Measured properties

compound	Schottky barrier for electrons (lab-measured) [eV]
GaAs (1.2 ML Ga interlayer between Sb and n-GaAs, as grown, with Sb)	1
GaAs ((100) face, n-type, MBE As-rich surface, thick Ga layer, with Ga)	1.1
In0.46Ga0.54P (film, zero bias, extrapolated to 0 K, interface layer present, with In, 0 K)	0.75
SiC (6H, primary barrier, after 800 °C 1 min anneal in Ar, with Ni)	1.2
GaAs ((100) face, n-type, air-exposed surface, interface reacted (As-enriched), with Pt)	1
CdS (n-type; average where reported values spread, with Pd, 300 K)	0.62
GaN (film, n-type, unintentionally doped, approximate value, with Pt)	1
SiC (P63mc, 4H, n-type, with Ni, 300 K)	1.7
Si (n-type, highest reported value, with Hf, 300 K)	0.58
GaSb (vacuum-cleaved surface, with Au, 298 K)	0.61
SiC (P63mc, (0001) face, 4H, n-type, Si face, with Ni, 300 K)	1.8
GaAs ((110) face, in situ cleaved, n-type, with Au)	0.9
Si (n-type Si, with ReSi2)	0.77
GaN (ion sputtered and annealed surface, with Au)	1.3
SiC (P63mc, 4H, n-type, contact annealed 400 C 30 min in Ar, with Mo)	1
ZnS (n-type, highest reported value, with Ta, 300 K)	1.1
Ge (vacuum-cleaved surface, with Al, 298 K)	0.48
Si (n-type Si, with HfSi)	0.53
InP (vacuum-cleaved surface, with Au, 298 K)	0.52
GaN (2.9e+17 carriers per cm³, neutron-irradiated 20 h (DEN area), Ge-transmutation-doped n-type, ideality factor 1.31, with Pt)	0.83
GaAs (contact annealed at 350-450 C, interface reacted, Au-Ga phase, with Au)	0.5
Si (n-type, with Ir2Si3)	0.85
Si ((111) face, n-type Si, polycrystalline metal, UHV cleaved, with Cs, 80 K)	0.67
Si ((111) face, n-type, unreconstructed (1x1)i interface, extrapolated to image-force ideality factor, with Pb, 298 K)	0.72
GaAs ((100) face, effective, 0.1 V reverse bias, n-type, NH4OH-treated surface, with Ni)	0.6
Si (n-type, highest reported value, with PtSi)	0.84
ZnO ((0001) face, Zn-polar, ideality factor 1.49, with Pd)	0.81
GaAs (film, 1e+16 carriers per cm³, MOCVD-grown GaAs, metal deposited in UHV, with Pr)	0.76
Si (n-type, with TiN)	0.49
BaHf0.5Ti0.5O3 (Pm-3m, film, cubic perovskite, optical gap minus valence band offset, with TiN)	0.7
GaAs ((110) face, n-type, cleaved in situ, with Ag)	0.89
GaSb (n-type, highest reported value, with Bi, 300 K)	0.2